Measured properties

CaWO4 (tetragonal, Hill average of single-crystal elastic constants, 293 K) by measurement -> transverse speed of sound 2.466 km/s
Mg2.16Fe0.51Ca0.33Al2Si3O12 (Ia-3d, garnet, displacement [001], along [110]) by measurement -> transverse speed of sound 4.9 km/s
MgO (Fm-3m, rock salt, Hill average from single-crystal constants, 298 K) by measurement -> transverse speed of sound 6.046 km/s
Cu0.7Zn0.3 by measurement -> transverse speed of sound 2.108 km/s
Y (along c, 293 K) by measurement -> transverse speed of sound 2.33 km/s
GaAs (F-43m, zincblende, slower shear mode, along [110], 298 K) by measurement -> transverse speed of sound 2.47 km/s
CaMg(CO3)2 (R-3, dolomite) by measurement -> transverse speed of sound 3.96 km/s
Na0.47Ca0.53Al1.53Si2.47O8 (plagioclase, displacement along [010], along [100]) by measurement -> transverse speed of sound 3.72 km/s
ZnS (cubic, polarised along [1-10], along [110], 300 K) by measurement -> transverse speed of sound 2.09 km/s
Mg1.86Fe0.14SiO4 (olivine, displacement along [-101], along [101]) by measurement -> transverse speed of sound 5.53 km/s
TeO2 (polarised along [-101], along [101]) by measurement -> transverse speed of sound 2.08 km/s
Mg2SiO4 (Pnma, olivine, Hill average of single-crystal constants, 298 K) by measurement -> transverse speed of sound 5.018 km/s
SrO (Hill average of single-crystal elastic constants, 80 K) by measurement -> transverse speed of sound 3.584 km/s
Ni (cubic, 0 K) by measurement -> transverse speed of sound 3.173 km/s
Ni2SiO4 (Pnma, olivine, Hill average from measured single-crystal elastic constants, 298 K) by measurement -> transverse speed of sound 4.049 km/s
Si (Fd-3m, diamond, [1-10] polarization, along [110]) by measurement -> transverse speed of sound 4.693 km/s